Reported measurements

Na2SO3 (P-3, at 589 nm, in the basal plane) | measured | refractive index 1.6
FeAl2(PO4)2(OH)2 (at 589 nm, scorzalite, least principal value) | measured | refractive index 1.6
Na3.80K0.31Ca1.61Mg0.11Al7.60Fe0.17Si40.30O96(H2O)26.03 (Cmcm, at 589 nm, mordenite, natural hydrated mineral, composition from same locality, least principal value) | measured | refractive index 1.5
Ca5(PO4)3F (at 589 nm, fluorapatite, natural mineral, blue-green, Finland, in the basal plane) | measured | refractive index 1.6
Ge (at 827 nm, at photon energy 1.5 eV) | measured | refractive index 4.7
Pb3(OH)2(CO3)2 (at 589 nm, hydrocerussite, in the basal plane) | measured | refractive index 2.1
KMg3AlSi3O10F2 (at 589 nm, fluorphlogopite, monoclinic, least principal value) | measured | refractive index 1.5
LiK2P3O9(H2O) (P21/c, at 589 nm, middle principal value) | measured | refractive index 1.5
SiO2 (at 1681 nm, quartz, along c) | measured | refractive index 1.5
NH4H2PO4 (at 300 nm, along c) | measured | refractive index 1.5
BeAl2O4 (at 589 nm, chrysoberyl, natural, greatest principal value) | measured | refractive index 1.8
Fe(SO4)(OH)(H2O)2 (at 589 nm, butlerite, natural, Arizona, middle principal value) | measured | refractive index 1.7
Ca8B10Si6O35(H2O)6 (at 589 nm, bakerite, mean index of compact mass) | measured | refractive index 1.6
Al2O3 (at 589 nm, corundum, natural ruby, Cr-containing, along c) | measured | refractive index 1.8
H2O (at 589 nm, ice) | measured | refractive index 1.3
ZrO2 (film, at 500 nm, electron-beam evaporated) | measured | refractive index 2.1
LiTaO3 (typical value, in the basal plane) | measured | refractive index 2.2
TiO2 (I41/amd, at 589.3 nm, anatase, along c, 298 K) | measured | refractive index 2.5
K2MgSi3O8 (at 589 nm, hexagonal, along c) | measured | refractive index 1.5
Ba2NaNb5O15 (at 1064 nm, principal axis z = c, least principal value) | measured | refractive index 2.2
Ag (film, at 400 nm, thick annealed film) | measured | refractive index 0.075
TiO2 (Pbca, at 589 nm, brookite, mean refractive index over directions) | measured | refractive index 2.6
Pb5Ge3O11 (mean index) | measured | refractive index 2.1
CaSO4 (at 589 nm, anhydrite, single listed index) | measured | refractive index 1.6
ZnSO4(H2O)7 (P212121, at 589 nm, goslarite, artificial crystals, middle principal value) | measured | refractive index 1.5
Ca3Fe2(SiO4)3 (at 589 nm, andradite (demantoid)) | measured | refractive index 1.9
LaF3 (film, at 2000 nm, evaporated, heated substrate) | measured | refractive index 1.6
ZnO (at 589 nm, hexagonal) | measured | refractive index 2
As2S3 (amorphous) | measured | refractive index 2.7
KFe3(SO4)2(OH)6 (at 589 nm, least principal value) | measured | refractive index 1.7
YF3 (at 589 nm, middle principal value) | measured | refractive index 1.6
Sb2Se3 (at 633 nm, crystalline state) | measured | refractive index 5.1